Measured properties

Experiment gives Si (without dopant segregation, with NiSi) a Schottky barrier for electrons of 0.67 eV.
Experiment gives SiC (P63mc, 4H, with Pt) a Schottky barrier for electrons of 1.39 eV.
Experiments find that ZnO (film, 8e+15 carriers per cm³, P-doped, N2 anneal 300 C before metal, ideality factor 1.7, with Pt) has a Schottky barrier for electrons of 0.61 eV.
Experiments find that Ge (n-type, with Cu, 300 K) has a Schottky barrier for electrons of 0.48 eV.